Experimental results

[lab-measured] Cu (point-contact (transport-like) lambda, free-electron model): electron–phonon coupling constant = 0.24
[lab-measured] V (empirical, from tunnelling, Tc and specific heat): electron–phonon coupling constant = 0.6
[lab-measured] Mo6Se8 (ceramic, Chevrel phase, approximate, modified McMillan equation with mu* = 0.1, nominal Mo6.3Se8 sample, McMillan): electron–phonon coupling constant = 0.8
[lab-measured] Cu (empirical, from tunnelling, Tc and specific heat): electron–phonon coupling constant = 0.14
[lab-measured] In0.73Tl0.27 (fct, tunnelling): electron–phonon coupling constant = 0.93
[lab-measured] Mo0.7Re0.3 (Im-3m, bcc, McMillan): electron–phonon coupling constant = 0.76
[lab-measured] Nb (proximity junction data, zero normal-layer gap approximation, tunnelling): electron–phonon coupling constant = 0.93
[lab-measured] V3Si (Pm-3n, A15, unirradiated, from measured Tc, mu* 0.13, McMillan): electron–phonon coupling constant = 0.9
[lab-measured] Mo (from Tc and Debye temperature, mu* = 0.13, McMillan): electron–phonon coupling constant = 0.41
[lab-measured] Nb3Ge (film): electron–phonon coupling constant = 1.6
[lab-measured] HfNbTaTiV (bcc, McMillan): electron–phonon coupling constant = 0.67
[lab-measured] SN (McMillan): electron–phonon coupling constant = 0.31
[lab-measured] CsOs2O6 (β-pyrochlore): electron–phonon coupling constant = 0.77
[lab-measured] In (recommended thermodynamic lambda): electron–phonon coupling constant = 0.8
[lab-measured] Mo0.9Re0.1 (bcc, from Tc and Debye temperature, mu* = 0.13 assumed, McMillan): electron–phonon coupling constant = 0.51
[lab-measured] Ag0.16Zn0.84: electron–phonon coupling constant = 0.29
[lab-measured] Be (crystalline state): electron–phonon coupling constant = 0.24
[lab-measured] La0.75Al0.25 (amorphous, from thermopower enhancement, splat-cooled): electron–phonon coupling constant = 0.96
[lab-measured] Cu (recommended thermodynamic lambda): electron–phonon coupling constant = 0.15
[lab-measured] ZrNi2Ga (Fm-3m, Heusler, assuming mu* = 0.13, McMillan): electron–phonon coupling constant = 0.55
[lab-measured] Zn (crystalline state): electron–phonon coupling constant = 0.43
[lab-measured] Au (empirical, from tunnelling, Tc and specific heat): electron–phonon coupling constant = 0.14
[lab-measured] Y2O2Bi (I4/mmm, polycrystal, nominal x = 1.6 sample, Coulomb pseudopotential 0.13 assumed, McMillan): electron–phonon coupling constant = 0.53
[lab-measured] Nb3Sn (Pm-3n, A15): electron–phonon coupling constant = 1.7
[lab-measured] Ir (from Tc and Debye temperature, assuming mu* = 0.13, McMillan): electron–phonon coupling constant = 0.33
[lab-measured] Nb3Ga (Pm-3n, A-15): electron–phonon coupling constant = 1.7
[lab-measured] NbC0.83 (Fm-3m, B1, disordered; derived from Tc, McMillan): electron–phonon coupling constant = 0.48
[lab-measured] Nb3Ge (amorphous): electron–phonon coupling constant = 0.6
[lab-measured] Pb (point-contact (transport-like) lambda, free-electron model): electron–phonon coupling constant = 1.7
[lab-measured] Nb0.3Mo0.7 (bcc, from measured Tc with mu* = 0.13, McMillan): electron–phonon coupling constant = 0.29